As measured, Al2O3 (α) is found to have a standard entropy of 50.92 J/(mol K).
CdI2 (298 K) was studied experimentally, and its standard entropy equals 168 J/(mol K).
As measured, S (orthorhombic α, 298 K) is found to have a standard entropy of 31.9 J/(mol K).
LiBr (298 K) was studied experimentally, and its standard entropy equals 74.3 J/(mol K).
As measured, FePO4(H2O)2 is found to have a standard entropy of 171 J/(mol K).
Cu2Se (298 K) was studied experimentally, and its standard entropy equals 129.7 J/(mol K).
As measured, Mn3O4 (I41/amd, hausmannite, 298 K) is found to have a standard entropy of 155.6 J/(mol K).
FeSe0.96 (298 K) was studied experimentally, and its standard entropy equals 69.2 J/(mol K).
Pr (P63/mmc, hexagonal (A3), 298 K) was studied experimentally, and its standard entropy equals 73.2 J/(mol K).
As measured, Cd(OH)2 (P-3m1, C6, 298 K) is found to have a standard entropy of 95.4 J/(mol K).
As measured, CaSiO3 (pseudowollastonite, 298 K) is found to have a standard entropy of 84.46 J/(mol K).
BeSO4(H2O)4 (tetragonal, 298.15 K) was studied experimentally, and its standard entropy equals 232.97 J/(mol K).